Reported measurements

By experiment, one obtains for Bi1.5Pb0.5Sr2CaCu2O7.75 (nominal composition) a superconducting temperature of 97 K.

By experiment, one obtains for Ti45Nb40Si15 (amorphous, melt-quenched, zero applied field) a superconducting temperature of 5.1 K.

By experiment, one obtains for Tl2Ba2Ca2Cu3O10 (polycrystal, 2223, zero resistance) a superconducting temperature of 114 K.

Measurements on Nb0.6Rh0.4 (P42/mnm, σ) yield a superconducting temperature of 4.21 K.

By experiment, one obtains for HgBa2CaCu2O6 (P4/mmm, Hg-1212) a superconducting temperature of 128 K.

By experiment, one obtains for Nb3.16Ge (Pm-3n, film, A15, transition midpoint, CVD film) a superconducting temperature of 19.2 K.

By experiment, one obtains for YBa2Cu3O6.93 (maximum, oxygen deficiency near 0.07) a superconducting temperature of 95 K.

Measurements on (Cu0.5C0.5)Ba2Ca2Cu3O8.5 (after heat treatment in reducing atmosphere, oxygen content 8.5+delta) yield a superconducting temperature of 120 K.

Measurements on SrTiO3 (perovskite, oxygen-deficient, reduced to metallic state; approximate) yield a superconducting temperature of 0.3 K.

By experiment, one obtains for YBa2Cu3O7 (oxygen-deficient) a superconducting temperature of 95 K.

Measurements on La3Se4 yield a superconducting temperature of 8.6 K.

By experiment, one obtains for Er2Ba4Cu7O15 (Cmmm, sol-gel prepared) a superconducting temperature of 89 K.